Values from experiment

As measured, BaSnO3 (relative to Ni21Sn2B6 source, source also cooled, for Sn, 80 K) is found to have an isomer shift of -1.519 mm/s.
As measured, Fe2(PO4)O (Pnma, α, Fe(II) site, relative to α-iron, for Fe, 295 K) is found to have an isomer shift of 1.099 mm/s.
FeOOH (lepidocrocite (γ), relative to alpha-Fe, for Fe, 298 K) was studied experimentally, and its isomer shift equals 0.35 mm/s.
As measured, Sn (α, 119Sn, against BaSnO3 at 77 K, for Sn) is found to have an isomer shift of 1.998 mm/s.